Reported measurements

Mo0.38Re0.62 (film, approximate, sputtered near eutectoid temperature (about 1150 C)) by measurement -> superconducting temperature 15 K
La3Ba3Cu6O14 (onset, approximate) by measurement -> superconducting temperature 45 K
PdH (approximate value) by measurement -> superconducting temperature 10 K
Nd1.3Ba1.7Cu3O7.14 (tetragonal 1-2-3, zero resistance) by measurement -> superconducting temperature 14 K